Reported measurements

| compound | density [g/cm³], lab-measured |
|---|---|
| Hg(SCN)2 | 3.7 |
| CaLa2S4 (cubic) | 4.53 |
| TaS2 (powder, trigonal) | 7.16 |
| BaZr2F10 (β) | 4.35 |